formula & method & zone-centre TO phonon [cm⁻¹] \\
\hline
GaN (α, A1, along c) & experiment & 530 \\
AlN (P63mc, wurtzite, E1, low temperature) & experiment & 673 \\
KBr & experiment & 117 \\
AlN (P63mc, wurtzite, E1, zero-pressure intercept of linear pressure fit) & experiment & 672 \\
AlN (P63mc, wurtzite, A1) & experiment & 608 \\
ZnS0.015Se0.985 (S-like (ZnS-like) mode of two-mode mixed crystal) & experiment & 295 \\
NaI (Fm-3m, film, NaCl structure, 90 K) & experiment & 122 \\
NiO (Fm-3m, NaCl-type, 298 K) & experiment & 387 \\